Reported measurements

- NiI2(NH3)2: formation enthalpy (experimental) -350 kJ/mol
- AuCl3: formation enthalpy (experimental) -110 kJ/mol
- PuAl2: formation enthalpy (experimental) -140 kJ/mol
- MgCO3(H2O)5 (monoclinic): formation enthalpy (experimental) -2567 kJ/mol